Experimental results

KF (300 K) by measurement -> elastic constant C11 64.8 GPa